Experiments find that Ba (for H, 473 to 893 K) has an activation energy of diffusion of 4.5 kcal/mol. Experiments find that In (face-centred tetragonal, for In, 323 to 423 K) has an activation energy of diffusion of 18 kcal/mol. Experiments find that Cd (hcp, for Cd, in the basal plane) has an activation energy of diffusion of 19 kcal/mol. Experiment gives Pb (effective diffusivity from AuPb3 precipitation in supersaturated Pb(Au), far below extrapolated high-temperature diffusivity, for Au, 293 to 403 K) an activation energy of diffusion of 21 kcal/mol. Experiment gives Nb0.65U0.35 (polycrystal, for Nb, 1473 to 1773 K) an activation energy of diffusion of 78 kcal/mol. Experiments find that Al (chemical diffusion, 1.0 at% Ag, for Ag, 773 to 868 K) has an activation energy of diffusion of 30 kcal/mol. Experiment gives Ti (polycrystal, β, 99.24% pure, for Cr, 1273 to 1473 K) an activation energy of diffusion of 35 kcal/mol. Experiments find that Pu0.4Zr0.6 (εβ, intrinsic diffusion in a concentration gradient, for Pu, 973 to 1173 K) has an activation energy of diffusion of 27 kcal/mol. Experiment gives Fe0.903Cr0.097 (for Fe, 848 to 998 K) an activation energy of diffusion of 55 kcal/mol. Experiment gives Zr (polycrystal, β, for Ag, 1224 to 1463 K) an activation energy of diffusion of 33 kcal/mol. Experiments find that Fe3O4 (for Fe, 1123 to 1348 K) has an activation energy of diffusion of 84 kcal/mol. Experiments find that Zr (α, chemical diffusion, average over directions, for O, 673 to 873 K) has an activation energy of diffusion of 52 kcal/mol.